composition, source, resistivity [μΩ cm]
"Cu0.946Au0.054 (alloy, 85 wt% Cu, 293 K)", lab-measured, 4.33
Ni (150 K), lab-measured, 2.69